Measured properties

Researchers measured KNiF3 (mean M-X distance, for Ni-F) and found that its bond length is 2.006 Å.
Researchers measured K2MoOCl5 (halogen trans to O, for Mo-Cl) and found that its bond length is 2.587 Å.
Researchers measured Na10Li2(MnO4)4 (for Mn-O) and found that its bond length is 1.7 Å.
When CrO2 (P42/mnm, rutile, the other two bonds, for Cr-O) is measured, the bond length is 1.87 Å.
Researchers measured Cd2P2O7 (P-1, mean over six-coordinated metal site, for Cd-O, 298 K) and found that its bond length is 2.31 Å.
When V3As2 (P4/m, shortest, for V-V) is measured, the bond length is 2.68 Å.
Researchers measured SiO2 (P3221, α-quartz, for Si-O) and found that its bond length is 1.62 Å.
When Nb3Br8 (R-3m, β, for Nb-Nb) is measured, the bond length is 2.88 Å.